Bandgap
- Cd2P2Se6: 2.28 eV
- LaOCuSe: 2.8 eV